Values from experiment

Experiment gives V2O3 (R-3c, α-Al2O3 type) a unit cell of a = 4.93 Å, c = 13.94 Å.
Experiment gives HgBa2CaCu2O6 (P4/mmm, tetragonal, oxygen content 6+delta) a unit cell of a = 3.86 Å, c = 12.66 Å.
Experiments find that AmO2 (Fm-3m, fluorite, 298 K) has a unit cell of a = 5.38 Å.
Experiments find that HoMn0.5Cr0.5O3 (orthorhombic GdFeO3 type, high-pressure synthesised phase) has a unit cell of a = 5.26 Å, b = 5.64 Å, c = 7.46 Å.
Experiments find that Li3In2(PO4)3 (β, monoclinic high-temperature modification) has a unit cell of b = 8.91 Å.
Experiment gives Sm2Zr2O7 (Fd-3m, pyrochlore) a unit cell of a = 10.59 Å.
Experiment gives Nb2N (hexagonal) a unit cell of a = 3.05 Å.
Experiments find that CoCs3Br5 (I4/mcm, tetragonal) has a unit cell of a = 9.62 Å, c = 15.16 Å.